Reported measurements

Q: What melting point has been measured for Yb2O3?
A: 2360 °C.

Q: What melting point has been measured for GaCl2?
A: 172 °C.

Q: What melting point has been measured for Se2O2F8 (dimeric SeOF4)?
A: -12 °C.

Q: What melting point has been measured for Na2S2O3(H2O)5?
A: 48 °C.

Task: give the experimental result for Cu (commercially pure).
Answer: melting point 1080 °C

Q: What melting point has been measured for Be(BH4)2 (melts with decomposition)?
A: 123 °C.

Task: give the experimental result for Zn (hcp).
Answer: melting point 420 °C

Task: give the experimental result for Cu2ZnSnS4 (incongruent).
Answer: melting point 980 °C

Task: give the experimental result for ZnAl2O4.
Answer: melting point 2100 °C

Q: What melting point has been measured for NaOH(H2O)3.11 (metastable congruent melting of hydrate)?
A: 2.7 °C.

Q: What melting point has been measured for VF5?
A: 20 °C.

Q: What melting point has been measured for Cu6Sn5?
A: 415 °C.

Task: give the experimental result for Si (rounded to nearest 10 C).
Answer: melting point 1410 °C

Q: What melting point has been measured for LiAlSiO4 (eucryptite, incongruent)?
A: 1400 °C.

Task: give the experimental result for Cs3VO4.
Answer: melting point 1200 °C

Task: give the experimental result for Ga2O3 (approximate).
Answer: melting point 1800 °C

Task: give the experimental result for K0.51Na0.49Br (solid solution at melting minimum).
Answer: melting point 644 °C

Task: give the experimental result for YN (cubic).
Answer: melting point 2670 °C

Q: What melting point has been measured for MoCl5?
A: 201 °C.

Q: What melting point has been measured for Co (α, fcc)?
A: 1500 °C.

Q: What melting point has been measured for Re2Si (congruent)?
A: 1810 °C.

Q: What melting point has been measured for TlBr (Pm-3m, cubic)?
A: 460 °C.

Task: give the experimental result for RbFeF3.
Answer: melting point 880 °C

Task: give the experimental result for AgI.
Answer: melting point 546 °C